Values from experiment

Experiment gives KH2PO4 (tetragonal) an elastic constant C66 of 6.2 GPa.
Experiment gives NH4H2PO4 (tetragonal, 298 K) an elastic constant C66 of 6.02 GPa.
Experiments find that SiO2 (alpha quartz) has an elastic constant C66 of 40.5 GPa.
Experiment gives CaCO3 (aragonite) an elastic constant C66 of 43 GPa.
Experiment gives SiO2 (quartz) an elastic constant C66 of 39.88 GPa.
Experiment gives NiZr2 (tetragonal, 293 K) an elastic constant C66 of 9.66 GPa.
Experiment gives MnF2 (P42/mnm, rutile) an elastic constant C66 of 67.7 GPa.
Experiments find that U (alpha, 293 K) has an elastic constant C66 of 74.54 GPa.
Experiment gives HIO3 (orthorhombic, 298 K) an elastic constant C66 of 17.36 GPa.
Experiments find that NbO2 (tetragonal, 293 K) has an elastic constant C66 of 57 GPa.
Experiments find that Mg1.84Fe0.15SiO4 (olivine) has an elastic constant C66 of 79.7 GPa.
Experiment gives KH2PO4 (293 K) an elastic constant C66 of 6.24 GPa.
Experiment gives Li2GeO3 (293 K) an elastic constant C66 of 36 GPa.
Experiments find that KAlSi3O8 (microcline, treated as monoclinic, 298 K) has an elastic constant C66 of 36 GPa.
Experiment gives Mn2SiO4 (300 K) an elastic constant C66 of 57.8 GPa.
Experiment gives BaTiO3 an elastic constant C66 of 113 GPa.